Laboratory data

Ni50.7Mn26.1Ga23.1 | experimental | Curie temperature 100 °C
Fe80B20 (amorphous) | experimental | Curie temperature 375 °C
Fe3O4 (spinel) | experimental | Curie temperature 570 °C
Pt3Co (atomically disordered) | experimental | Curie temperature 209 °C
Y2.66Gd0.34Fe4.19Al0.67Mn0.09O12 (Ia-3d, ceramic, garnet, fluid energy milled, sintered 3 h) | experimental | Curie temperature 184 °C
Fe0.966Si0.034 | experimental | Curie temperature 750 °C
Fe (99.8% purity) | experimental | Curie temperature 770 °C
Fe (Im-3m, bcc (α)) | experimental | Curie temperature 778 °C
Fe2O3 (γ, heated in pure helium) | experimental | Curie temperature 590 °C
MgFe2O4 (spinel, 0.19 Mg on A sites) | experimental | Curie temperature 339 °C
Li0.5Fe2.5O4 (Fd-3m, spinel) | experimental | Curie temperature 670 °C
Fe3Pt (Invar alloy, 75Fe-25Pt, cubic) | experimental | Curie temperature 80 °C
Pr0.3Tb0.7Fe1.8Mn0.1 (Fd-3m, polycrystal, MgCu2 type Laves, melt-spun ribbon, annealed at 500 C) | experimental | Curie temperature 366 °C
Fe (purified, 0.05% impurity) | experimental | Curie temperature 770 °C
Fe2O3 (γ, extrapolated to zero Al2O3 from Al2O3-stabilised samples) | experimental | Curie temperature 591 °C
Fe (bcc, approximate) | experimental | Curie temperature 770 °C
PbFe12O19 (magnetoplumbite) | experimental | Curie temperature 452 °C
(NiO)0.300(ZnO)0.198(Fe2O3)0.502 (ceramic, hot-pressed) | experimental | Curie temperature 350 °C
Co0.25Fe2.75O4 (Fd-3m, spinel) | experimental | Curie temperature 555 °C
MnBi (high temperature phase) | experimental | Curie temperature 180 °C
Sr3UFe2O9 (Fm-3m, cubic perovskite-related, approximate, slightly oxygen deficient) | experimental | Curie temperature 38 °C
UGa2 (Cmmm, α) | experimental | Curie temperature -148 °C
Ni0.9Zn0.1Mn0.02Fe1.9O4 (ceramic) | experimental | Curie temperature 525 °C
Li0.5Fe2.5O4 (inverse spinel, pure compound) | experimental | Curie temperature 680 °C
Fe0.717Al0.283 (16 wt% Al, Alperm) | experimental | Curie temperature 400 °C
FeCr2S4 | experimental | Curie temperature -80 °C
BaCo2Fe15.8Ga0.2O27 (P63/mmc, W-type hexagonal ferrite) | experimental | Curie temperature 480 °C
Fe82B10Si8 (amorphous) | experimental | Curie temperature 400 °C
Fe0.452Ni0.548 (composition converted from nominal wt% Ni) | experimental | Curie temperature 500 °C
Ba2Co2Fe28O46 (R-3m, X-type hexaferrite) | experimental | Curie temperature 467 °C
Gd2Fe17 | experimental | Curie temperature 199 °C
Fe75Al20Ge5 | experimental | Curie temperature 527 °C